Table 7. Band gap of some solids
Material	Eg (eV)
La2IOs2	0
LaTl3	0